[measured] Na (sublimation enthalpy to monatomic gas at 298 K, 298 K): cohesive energy = 107 kJ/mol
[measured] Cu (atomisation enthalpy at 298 K, 298 K): cohesive energy = 338 kJ/mol
[measured] Cd (atomisation enthalpy at 298 K, 298 K): cohesive energy = 112 kJ/mol
[measured] Tb (enthalpy of formation of the gas at 298.15 K, 298 K): cohesive energy = 389 kJ/mol
[measured] Fe (enthalpy of sublimation to gaseous atoms): cohesive energy = 416 kJ/mol
[measured] Os (sublimation enthalpy): cohesive energy = 790 kJ/mol
[measured] Y (enthalpy of atomisation, 298 K): cohesive energy = 410 kJ/mol
[measured] Fe (sublimation enthalpy to monatomic gas at 298 K, 298 K): cohesive energy = 416 kJ/mol
[measured] Fe (sublimation enthalpy to gas): cohesive energy = 414 kJ/mol
[measured] Ra (standard enthalpy of atomisation, 298 K): cohesive energy = 162 kJ/mol
[measured] Er (standard enthalpy of atomization): cohesive energy = 317 kJ/mol
[measured] Co (0 K): cohesive energy = 423 kJ/mol
[measured] K (atomization enthalpy): cohesive energy = 89 kJ/mol
[measured] Tc (enthalpy of atomisation at 298 K, 298 K): cohesive energy = 657 kJ/mol
[measured] Pu (atomisation enthalpy): cohesive energy = 342 kJ/mol
[measured] Yb (atomization enthalpy of standard state, 298 K): cohesive energy = 152 kJ/mol